Values from experiment

Al (Fm-3m, fcc, 273 to 373 K) by measurement -> linear thermal expansion coefficient 23.8 10⁻⁶/K
Yb2(WO4)3 (orthorhombic, along a, 473 to 1073 K) by measurement -> linear thermal expansion coefficient -10.2 10⁻⁶/K
Te (in the basal plane, 100 K) by measurement -> linear thermal expansion coefficient 25.9 10⁻⁶/K
Al (293 to 323 K) by measurement -> linear thermal expansion coefficient 22.52 10⁻⁶/K
AlN (ceramic, translucent, Y impurity, 293 to 673 K) by measurement -> linear thermal expansion coefficient 4.6 10⁻⁶/K
Al (fcc, 293 to 373 K) by measurement -> linear thermal expansion coefficient 23.86 10⁻⁶/K
Ti2AlN (211 MAX phase, along c) by measurement -> linear thermal expansion coefficient 9.75 10⁻⁶/K
Ta5Si3 (along a, 293 to 1273 K) by measurement -> linear thermal expansion coefficient 5.5 10⁻⁶/K
Al2O3 (ceramic, 293 to 1273 K) by measurement -> linear thermal expansion coefficient 8.9 10⁻⁶/K
LiAlSi4O10 (polycrystal, petalite, 293 to 1273 K) by measurement -> linear thermal expansion coefficient 0.3 10⁻⁶/K
Cu2SnS3 (300 K) by measurement -> linear thermal expansion coefficient 7.8 10⁻⁶/K
C (P63/mmc, graphite, in the basal plane, 873 to 1073 K) by measurement -> linear thermal expansion coefficient 0.9 10⁻⁶/K
Si3N4 (ceramic, engineering bearing ceramic) by measurement -> linear thermal expansion coefficient 3 10⁻⁶/K
BN (hexagonal, in the basal plane) by measurement -> linear thermal expansion coefficient -2.7 10⁻⁶/K
RbBr (Fm-3m, rock-salt, 10.578 K) by measurement -> linear thermal expansion coefficient 0.1349 10⁻⁶/K
Y3Fe4.7Al0.3O12 (polycrystal, 298 K) by measurement -> linear thermal expansion coefficient 7.95 10⁻⁶/K
ZnTe (cubic) by measurement -> linear thermal expansion coefficient 8.4 10⁻⁶/K
YAlO3 (Nd-doped, 0.7%, along b) by measurement -> linear thermal expansion coefficient 11.7 10⁻⁶/K
Al2O3 (polycrystal, α, fibre, >99 wt% pure) by measurement -> linear thermal expansion coefficient 8 10⁻⁶/K
Ni (standard conditions) by measurement -> linear thermal expansion coefficient 13.5 10⁻⁶/K
Cu (polycrystal, standard annealed copper wire) by measurement -> linear thermal expansion coefficient 16.9 10⁻⁶/K
ThN (Fm-3m, NaCl type, 1073 to 1573 K) by measurement -> linear thermal expansion coefficient 8.28 10⁻⁶/K
BeO (ceramic, nominally 99.5% pure, 298 to 1273 K) by measurement -> linear thermal expansion coefficient 8.9 10⁻⁶/K
Cd (at STP) by measurement -> linear thermal expansion coefficient 30 10⁻⁶/K
Ca0.015Mg0.305Fe0.68SiO3 (clinohypersthene, along c, 293 to 973 K) by measurement -> linear thermal expansion coefficient 13.8 10⁻⁶/K
W (1000 K) by measurement -> linear thermal expansion coefficient 5 10⁻⁶/K
PbTi0.48Zr0.52O3 (along 3, 300 K) by measurement -> linear thermal expansion coefficient 4 10⁻⁶/K
Mg (273 K) by measurement -> linear thermal expansion coefficient 26.5 10⁻⁶/K
ScHoW3O12 (macroscopic (bulk body) expansion, not intrinsic lattice value) by measurement -> linear thermal expansion coefficient -7 10⁻⁶/K
Mg2Sn (850 K) by measurement -> linear thermal expansion coefficient 17.9 10⁻⁶/K
Y (P63/mmc, polycrystal, hcp, 298 to 873 K) by measurement -> linear thermal expansion coefficient 9.3 10⁻⁶/K
SiC (hexagonal) by measurement -> linear thermal expansion coefficient 5.68 10⁻⁶/K